Reported measurements

In the laboratory, Al (pure material, conductivity, 273 K) shows a resistivity of 2.44 μΩ cm.
According to lab measurements, Cu0.081Pd0.919 (5 wt% Cu, 100 K) has a resistivity of 13.09 μΩ cm.
In the laboratory, Cd (293 K) shows a resistivity of 7.5 μΩ cm.
According to lab measurements, Rh (Fm-3m, fcc, 293 K) has a resistivity of 4.51 μΩ cm.
According to lab measurements, Er (polycrystal, 1473.2 K) has a resistivity of 216 μΩ cm.
In the laboratory, K (bcc, 273 K) shows a resistivity of 6.1 μΩ cm.
According to lab measurements, Sn (bct, 293 K) has a resistivity of 13 μΩ cm.
According to lab measurements, Al (conductivity, 273 K) has a resistivity of 2.5 μΩ cm.